Experiments find that Na4Ca(CO3)3 (Ia-3d, synthesized at 6 GPa) has a unit cell of a = 14.577 Å. Experiment gives TaC (Fm-3m, B1) a unit cell of a = 4.451 Å. Experiment gives Am2(SO4)3(H2O)8 a unit cell of a = 13.619 Å, b = 6.837 Å, c = 18.405 Å. Experiments find that HfC (Fm-3m, NaCl type, 753 K) has a unit cell of a = 4.632 Å. Experiment gives Ba4.5Nd9Ti18O54 (subcell, c not doubled) a unit cell of a = 22.21 Å, b = 12.3 Å, c = 3.84 Å. Experiment gives Ge2Sb2Te5 (Fm-3m, metastable cubic, rock salt) a unit cell of a = 6.012 Å. Experiments find that Gd0.70B6 (Pm-3m, CaB6 type) has a unit cell of a = 4.111 Å. Experiments find that Ga2NiS4 (P-3m1, FeGa2S4 type) has a unit cell of a = 3.625 Å, c = 11.996 Å.